[measured] FeO (298 K): heat capacity = 50 J/(mol K)
[measured] TiF3 (R-3c, 298.15 K): heat capacity = 92 J/(mol K)